{"formula": "CeO2 (film, at 550 nm, substrate at 300 C, inhomogeneous film)", "source": "experimental", "refractive index": 2.4}
{"formula": "InAs (2e+16 carriers per cm³, at 5000 nm, n-type)", "source": "experimental", "refractive index": 3.46}
{"formula": "CaF2 (at 199 nm, 293 K)", "source": "experimental", "refractive index": 1.4964}
{"formula": "PbSO4 (at 589 nm, single value for anisotropic crystal)", "source": "experimental", "refractive index": 1.85}
{"formula": "NaMg2Al3Si2O10(OH)2 (at 589 nm, preiswerkite, least principal value)", "source": "experimental", "refractive index": 1.56}
{"formula": "Na0.38Ca0.612K0.008Al1.612Si2.388O8 (at 589 nm, labradorite, natural, greatest principal value)", "source": "experimental", "refractive index": 1.57}
{"formula": "GaAs (approximate)", "source": "experimental", "refractive index": 3.5}
{"formula": "CdTe (F-43m, at 2870 nm, zincblende)", "source": "experimental", "refractive index": 2.696}
{"formula": "Fe2(SO4)2(OH)2(H2O)7 (at 589 nm, hohmannite, Chuquicamata sample, least principal value)", "source": "experimental", "refractive index": 1.559}
{"formula": "NaAlSiO4 (at 589 nm, nepheline, along c, 298 K)", "source": "experimental", "refractive index": 1.538}
{"formula": "NaF (average index, visible light)", "source": "experimental", "refractive index": 1.32}
{"formula": "Mg0.8Fe1.2SiO4 (Pnma, at 589 nm, olivine, greatest principal value)", "source": "experimental", "refractive index": 1.794}
{"formula": "CdTe (at 903 nm, 298 K)", "source": "experimental", "refractive index": 2.91}
{"formula": "Ge (amorphous, film, at 2000 nm, substrate 30 C)", "source": "experimental", "refractive index": 4.4}
{"formula": "CuCl2(H2O)2 (single listed value)", "source": "experimental", "refractive index": 1.684}
{"formula": "BaTiSi3O9 (at 589 nm, benitoite, lower of the two principal indices)", "source": "experimental", "refractive index": 1.75}
{"formula": "Mg5(PO4)2(CO3)(OH)2(H2O)4.5 (P21/c, at 589 nm, kovdorskite, greatest principal value)", "source": "experimental", "refractive index": 1.549}
{"formula": "FeAsO4(H2O)2 (Pbca, at 589 nm, scorodite, natural mineral, least principal value)", "source": "experimental", "refractive index": 1.784}
{"formula": "Al2O3 (R-3c, at 400 nm, sapphire, along c)", "source": "experimental", "refractive index": 1.79}
{"formula": "HIO3 (at 500 nm, α, axes in IRE convention, a = 5.8878 A, along a, 298 K)", "source": "experimental", "refractive index": 2.0192}
{"formula": "Ba(BO2)2 (at 589 nm, least principal value)", "source": "experimental", "refractive index": 1.528}
{"formula": "CoCe(NO3)6(H2O)8 (at 589 nm, middle principal value)", "source": "experimental", "refractive index": 1.598}
{"formula": "VO2 (at 630 nm, probably evaporated film)", "source": "experimental", "refractive index": 2.51}
{"formula": "(UO2)3(AsO4)2(H2O)12 (at 589 nm, trögerite, biaxial sample, middle principal value)", "source": "experimental", "refractive index": 1.63}